Values from experiment

Q: What bulk modulus has been measured for Ta (300 K)?
A: 200 GPa.

Q: What bulk modulus has been measured for Fe0.685Ni0.315 (paramagnetic-state modulus)?
A: 117 GPa.

Q: What bulk modulus has been measured for MgO (adiabatic, 300 K)?
A: 163 GPa.

Q: What bulk modulus has been measured for Au (fcc, 298 K)?
A: 167 GPa.

Task: give the experimental result for CaO (isothermal, from adiabatic modulus, 900 K).
Answer: bulk modulus 98.4 GPa

Q: What bulk modulus has been measured for Li (average of several measurements, 100 K)?
A: 12.43 GPa.

Task: give the experimental result for MgO (periclase, adiabatic).
Answer: bulk modulus 162.4 GPa

Q: What bulk modulus has been measured for CeSn3?
A: 54 GPa.

Task: give the experimental result for MgAl2O4 (Fd-3m, spinel, natural crystal, adiabatic, before heat treatment, 298 K).
Answer: bulk modulus 210.1 GPa

Task: give the experimental result for Fe (Im-3m, bcc, isothermal).
Answer: bulk modulus 165 GPa

Q: What bulk modulus has been measured for (Na0.37K0.60)(Al1.84Ti0.02Fe0.10Mg0.06)(Si3.03Al0.97)O10(OH)2 (muscovite)?
A: 54 GPa.

Q: What bulk modulus has been measured for NaBr (Fm-3m, rock salt, adiabatic, from single-crystal constants, 295 K)?
A: 20.65 GPa.

Task: give the experimental result for KF (Fm-3m, rock salt, isothermal, from single-crystal constants, 300 K).
Answer: bulk modulus 30.89 GPa

Task: give the experimental result for SrTiO3 (perovskite).
Answer: bulk modulus 179 GPa

Q: What bulk modulus has been measured for Ag (fcc)?
A: 104 GPa.

Q: What bulk modulus has been measured for Si (from single-crystal elastic constants, 293 K)?
A: 97.8 GPa.

Task: give the experimental result for ZrSiO4 (I41/amd, zircon).
Answer: bulk modulus 227 GPa

Q: What bulk modulus has been measured for Ca3Al2(SiO4)3 (grossular garnet, isothermal, 1300 K)?
A: 146.2 GPa.

Q: What bulk modulus has been measured for BeO (ground-state structure, not zinc-blende)?
A: 224.4 GPa.

Task: give the experimental result for CaF2 (Fm-3m, fluorite, isothermal, from single-crystal elastic constants, 295.5 K).
Answer: bulk modulus 81.96 GPa

Q: What bulk modulus has been measured for SnS2 (berndtite, linear P-V fit to 5 GPa)?
A: 29 GPa.

Task: give the experimental result for TiC.
Answer: bulk modulus 240 GPa

Q: What bulk modulus has been measured for FeO (magnesiowustite, isothermal)?
A: 152 GPa.

Task: give the experimental result for Mg1.8Fe0.2SiO4 (olivine, adiabatic, isotropic average, 1000 K).
Answer: bulk modulus 117 GPa

Task: give the experimental result for RbCl (Fm-3m, rocksalt, low-temperature limit).
Answer: bulk modulus 18.7 GPa

Q: What bulk modulus has been measured for Bi (300 K)?
A: 31.5 GPa.

Q: What bulk modulus has been measured for CaO (Fm-3m, rocksalt)?
A: 105.9 GPa.

Task: give the experimental result for Sr (Fm-3m, fcc).
Answer: bulk modulus 12.4 GPa

Q: What bulk modulus has been measured for Au (isothermal)?
A: 180.3 GPa.

Q: What bulk modulus has been measured for SrF2 (polycrystal, cubic, isotropic average from single-crystal data, 293 K)?
A: 70 GPa.

Q: What bulk modulus has been measured for ReO3 (low-pressure form, below 0.4 GPa)?
A: 192 GPa.

Task: give the experimental result for Hf (298 K).
Answer: bulk modulus 108 GPa